Values from experiment

NdPt4Ge12 (filled skutterudite, 4f part, Curie-Weiss fit above 100 K, for Nd) was studied experimentally, and its effective paramagnetic moment equals 3.72 μB.
CeNi2As2 (HT, for Ce) was studied experimentally, and its effective paramagnetic moment equals 2.46 μB.